By experiment, one obtains for AgBr (slightly reduced by shallow trapping, drift, 298 K) a hole mobility of 1.1 cm²/(V s).
By experiment, one obtains for CdTe (film, 2.8e+18 carriers per cm³, p-type, Sb-doped epitaxial layer, Hall, 300 K) a hole mobility of 81 cm²/(V s).
By experiment, one obtains for Ge0.85Si0.15 (6.7e+14 carriers per cm³, p-type, Hall, 300 K) a hole mobility of 800 cm²/(V s).
Measurements on AlSb (F-43m, zincblende, typical moderately doped material, 300 K) yield a hole mobility of 420 cm²/(V s).
Measurements on Sb2Te3 (film, 1.4e+19 carriers per cm³, p-type, (00l)-oriented film, in the basal plane, 298 K) yield a hole mobility of 348 cm²/(V s).
By experiment, one obtains for C (diamond, p-type, buried layer made by MeV B implantation, annealed at 1450 C, 5% compensation) a hole mobility of 600 cm²/(V s).
By experiment, one obtains for Si (Fd-3m, diamond, typical moderately doped material, 300 K) a hole mobility of 500 cm²/(V s).
By experiment, one obtains for Si (Hall, 600 K) a hole mobility of 100 cm²/(V s).
By experiment, one obtains for Cu2S (2.4e+19 carriers per cm³, p-type, stoichiometric, 300 K) a hole mobility of 14 cm²/(V s).
By experiment, one obtains for GaAs (film, 2e+16 carriers per cm³, p-type, ALD grown at 450 C, Hall, 298 K) a hole mobility of 215 cm²/(V s).
By experiment, one obtains for GaN (film, 4.8e+17 carriers per cm³, p-type, periodically Mg delta-doped, on silicon) a hole mobility of 9.6 cm²/(V s).
Measurements on CuGaS2 (4e+17 carriers per cm³, p-type, annealed under maximum S or Se pressure) yield a hole mobility of 15 cm²/(V s).